Measured properties

When K5ThF9 (at 589 nm, middle principal value) is measured, the refractive index is 1.403.
Researchers measured SiO2 (amorphous, film, at 632.8 nm, PECVD at 300 °C) and found that its refractive index is 1.46.
When Si3N4 (P63, β, along c) is measured, the refractive index is 2.04.
Researchers measured Al2O3 (corundum, average index) and found that its refractive index is 1.76.
Researchers measured ScPO4(H2O)2 (at 589 nm, kolbeckite, least principal value) and found that its refractive index is 1.572.
Researchers measured LaF3 (film, at 300 nm, polycrystalline film, average index) and found that its refractive index is 1.629.
Researchers measured Mg3(OH)2(Si2O5)2 (at 589 nm, greatest principal value) and found that its refractive index is 1.575.
When ZnS (β, below the absorption edge) is measured, the refractive index is 2.3.